Another example is strontium boride, with a band gap of around 1.0 eV. Hafnium diboride is a metal, with no band gap.